Laboratory data

Ca0.5Sr0.5Zr4P6O24 (ceramic, sintered at 1673 K for 1 h after drying, 416 to 1073 K) by measurement -> linear thermal expansion coefficient 0.99 10⁻⁶/K